Experimental results

- Ru (298 K): standard entropy (measured) 6.9 cal/(mol K)